## Ag
Experimental results
transverse speed of sound: 1660 m/s

## Ti2AlC0.5N0.5 (211 MAX phase)
Experimental results
transverse speed of sound: 5407 m/s